Reported measurements

Researchers measured CaCO3 (at 1000 nm, hexagonal, along c) and found that its refractive index is 1.4801.